Researchers measured Na3PO4(H2O)12 (P-3c1) and found that its unit cell is c = 12.66 Å. When Ca(UO2)2Si6O15(H2O)5 (haiweeite) is measured, the unit cell is b = 7.05 Å, c = 7.1 Å. Researchers measured BaTi0.94Ge0.06O3 (P4mm, ceramic, tetragonal perovskite) and found that its unit cell is a = 3.994 Å, c = 4.032 Å. Researchers measured HgBa2CuO4 (Hg-1201) and found that its unit cell is a = 3.875 Å, c = 9.51 Å. Researchers measured Fe2O3 (powder, maghemite) and found that its unit cell is a = 8.348 Å. Researchers measured NaSrNb2O6F (Dion-Jacobson) and found that its unit cell is a = 3.848 Å, c = 20.18 Å. When Sc6Ni16Ge7 (Fm-3m, Mg6Cu16Si7 type) is measured, the unit cell is a = 11.6 Å. When Sn12Hg (hexagonal) is measured, the unit cell is a = 3.19 Å, c = 3 Å.